Reported measurements

As measured, InSb is found to have a density of 5.8 g/cm³.

As measured, CaCO3 (calcite (Iceland spar), 290 K) is found to have a density of 2.7 g/cm³.

As measured, Zr2TlC (211 MAX phase, theoretical density from lattice parameters) is found to have a density of 9.2 g/cm³.

As measured, ZrSiO4 (zircon (high)) is found to have a density of 4.7 g/cm³.

ZnCO3 (R-3c, smithsonite, specific gravity of mineral) was studied experimentally, and its density equals 4.4 g/cm³.

As measured, InS is found to have a density of 5.2 g/cm³.

As measured, Ca2FeB2Si2O10 (P21/c, homilite, X-ray density) is found to have a density of 3.5 g/cm³.

Cs3GdBr6 was studied experimentally, and its density equals 4.1 g/cm³.

HFeCa2Al2BSi4O16 (P-1, axinite) was studied experimentally, and its density equals 3.3 g/cm³.

CeP5O14 was studied experimentally, and its density equals 3.5 g/cm³.

As measured, Fe2SiO4 (fayalite (olivine), 298 K) is found to have a density of 4.4 g/cm³.

YIn3S6 (Pbam, orthorhombic, directly measured density) was studied experimentally, and its density equals 4.4 g/cm³.

As measured, LiTaO3 (R3c) is found to have a density of 7.5 g/cm³.

As measured, KCr(SO4)2(H2O)12 (cubic, 298 K) is found to have a density of 1.8 g/cm³.

As measured, VCl3 (293 K) is found to have a density of 2.8 g/cm³.

GeTe (R3m, α, rhombohedral) was studied experimentally, and its density equals 6.2 g/cm³.